Values from experiment

formula & method & linear thermal expansion coefficient [10⁻⁶/K] \\
\hline
Pr (α, dhcp, 273 to 373 K) & experiment & 6.8 \\
ZnTe (100 K) & experiment & 4.17 \\
TiN0.92 (93 to 300 K) & experiment & 4.48 \\
Ag (Fm-3m, fcc, 293 K) & experiment & 18.85 \\